| compound | bond length [Å], experimental |
|---|---|
| LiGaO2 (mean over LiO4 tetrahedron, for Li-O) | 1.99 |
| Li3Fe(MoO4)3 (Pnma, shortest Mo-O, Mo(1)-O(5), for Mo-O) | 1.75 |
| Ba3Cu2O4Cl2 (Pmma, Cu1-Cu2 distance along chain, for Cu-Cu, 293 K) | 2.435 |
| Se (hexagonal tellurium structure, for Se-Se, 298 K) | 2.4 |
| CuSO4(H2O)5 (P-1, S1-O2 bond in sulfate ion, for S-O) | 1.488 |
| Li15Si4 (I-43d, for Li-Si) | 2.652 |
| NH4HF2 (orthorhombic, across N-H-F hydrogen bond, for N-F) | 2.8 |
| Sn (I41/amd, A5, for Sn-Sn, 298 K) | 3.022 |